compound, source, density [g/cm³]
Fe0.885S (pyrrhotite), lab-measured, 4.62
Se (orthorhombic Se7), lab-measured, 4.6
"TiO2 (P42/mnm, rutile, specific gravity)", lab-measured, 4.25
Ti7Br16 (orthorhombic), lab-measured, 4.63
"SiO2 (high cristobalite (cubic, called α in source), at the transition temperature)", lab-measured, 2.229
Co49Fe49V2, lab-measured, 8.15
"SiO2 (amorphous, fibre or wire, given as specific gravity)", lab-measured, 2.19
Ca4Al2Fe2O10 (brownmillerite), lab-measured, 3.73
"Al7(BO3)(SiO4)3O3 (dumortierite, natural red-brown gem, from specific gravity)", lab-measured, 3.41
"CaMg(CO3)2 (R-3, dolomite, specific gravity)", lab-measured, 2.8
ZrBr4, lab-measured, 3.98
"Dy6CoGe2S14 (hexagonal, X-ray density from lattice parameters)", lab-measured, 5.698